Laboratory data

Sr (α, 298 K) was studied experimentally, and its heat capacity equals 6.3 cal/(mol K).
As measured, Nb5Si3 (298 K) is found to have a heat capacity of 43.349 cal/(mol K).
CrCl3 (286 to 319 K) was studied experimentally, and its heat capacity equals 23 cal/(mol K).
As measured, CdS (298 K) is found to have a heat capacity of 11.6 cal/(mol K).
Ba was studied experimentally, and its heat capacity equals 6.3 cal/(mol K).
As measured, SnO2 (298 K) is found to have a heat capacity of 13.53 cal/(mol K).
As measured, Na2Ti2O5 (298 K) is found to have a heat capacity of 46.25 cal/(mol K).
P4O10 (hexagonal (H form), 298.15 K) was studied experimentally, and its heat capacity equals 50.6 cal/(mol K).